{"formula": "TiO2 (rutile)", "source": "measured", "Vickers hardness [kgf/mm²]": 1140}
{"formula": "ZrN (fcc, HV0.05)", "source": "measured", "Vickers hardness [kgf/mm²]": 1700}
{"formula": "TiN (film, 100 gf load, indent measured by SEM, 9.5 um reactively sputtered coating)", "source": "measured", "Vickers hardness [kgf/mm²]": 3360}
{"formula": "ZrN (Fm-3m, NaCl type)", "source": "measured", "Vickers hardness [kgf/mm²]": 1500}
{"formula": "Mg2Ca (second-phase crystals in Mg alloy, 523 K)", "source": "measured", "Vickers hardness [kgf/mm²]": 91}
{"formula": "ZrO2", "source": "measured", "Vickers hardness [kgf/mm²]": 1600}
{"formula": "Mg12Ce (second-phase crystals in Mg alloy, 573 K)", "source": "measured", "Vickers hardness [kgf/mm²]": 125}
{"formula": "AlCoCrFeNi (polycrystal, bcc, laser printed, annealed 600 C 3 h, water-quenched, cracked and porous, 298 K)", "source": "measured", "Vickers hardness [kgf/mm²]": 545}
{"formula": "Fe3O4 (magnetite)", "source": "measured", "Vickers hardness [kgf/mm²]": 560}
{"formula": "SiO2 (amorphous, fused silica)", "source": "measured", "Vickers hardness [kgf/mm²]": 800}
{"formula": "Y2O3 (cubic, CO2-laser melted and rapidly solidified)", "source": "measured", "Vickers hardness [kgf/mm²]": 920}
{"formula": "Al2O3 (R-3c, corundum, approximate, rounded value)", "source": "measured", "Vickers hardness [kgf/mm²]": 2400}
{"formula": "SiC (ceramic, typical engineering ceramic)", "source": "measured", "Vickers hardness [kgf/mm²]": 2400}
{"formula": "SiO2 (amorphous)", "source": "measured", "Vickers hardness [kgf/mm²]": 630}
{"formula": "Al2O3", "source": "measured", "Vickers hardness [kgf/mm²]": 1650}
{"formula": "Cu (polycrystal, electrodeposited, sulfate bath without additives, as deposited)", "source": "measured", "Vickers hardness [kgf/mm²]": 53}